composition, source, unit cell
BaNpO3 (cubic perovskite), lab-measured, a = 4.357 Å
"Au2Er (I4/mmm, CaC2 type)", lab-measured, "a = 3.665 Å, c = 8.932 Å"
"Gd3Ni7B2 (P63/mmc, 298 K)", lab-measured, a = 5.118 Å
Na0.5Bi4.5Ti4O15, lab-measured, c = 40.7 Å